composition	static permittivity (measured)
SrZr0.955Ti0.045O3 (ceramic, at 4 GHz, 98.0% dense)	34
BeO (ceramic, 99% BeO ceramic, at 1 MHz, 293 K)	6.8
AgGaTe2 (along c, 300 K)	14
CdSe (along c, 300 K)	10
(Y2O3)0.15(HfO2)0.85 (cubic)	22
La3Ga5.5Ta0.5O14 (langatite, along c)	77
SrTiO3 (film, 50 nm thin ALD film, reduced by thickness)	100
Ba1.6Na1.4Li0.4Nb5O15 (tungsten bronze, along c)	50
(Ba0.80Pb0.08Ca0.12)TiO3 (ceramic)	600
Ba3MnTa2O9 (ceramic, at microwave frequency, sintered in N2)	27
BeO (ceramic, 99% pure, at 1 MHz, 298 K)	6.4
(PbMg0.3333Nb0.6667O3)0.67(PbTiO3)0.33 (poled, free (constant stress), in the basal plane)	1600